Laboratory data

- MgSiO3 (at 589 nm, enstatite, natural gem material, typical value, least principal value): refractive index (measured) 1.658
- Y2O3 (ceramic, at 435.8 nm): refractive index (measured) 1.949
- SiC (at 1064.2 nm, hexagonal, along c, 298 K): refractive index (measured) 2.6225
- NaCl (at 2500 nm): refractive index (measured) 1.5253
- K3Cu(CN)4 (R32, at 589 nm, along c): refractive index (measured) 1.547
- AgI (at 1318 nm, β, along c, 298 K): refractive index (measured) 2.115
- Ca0.02Mg0.22Zn0.76CO3 (at 589 nm, smithsonite, in the basal plane): refractive index (measured) 1.815
- NaPO3 (amorphous, at 589 nm, glass): refractive index (measured) 1.485
- As2S3 (amorphous, film, at 1240 nm, evaporated then light-exposed, 2.36 um film): refractive index (measured) 2.415
- GeSe2 (at 589 nm, least principal value): refractive index (measured) 2.65
- KNbO3 (at 1064 nm, orthorhombic, greatest principal value): refractive index (measured) 2.2574
- Al2O3 (R-3c, at 589 nm, corundum, synthetic, greatest principal value): refractive index (measured) 1.77